Trivanadium silicide is a metal, with no energy gap.

What is the energy gap of TaV2? It has none, as it is a metal.